| compound | unit cell, measured |
|---|---|
| NH4N3 (orthorhombic, F5_8) | a = 8.94 Å, b = 3.8 Å, c = 8.66 Å |
| Al70Ni15Rh15 (decagonal quasicrystal, rounded period along tenfold axis, along c) | c = 4 Å |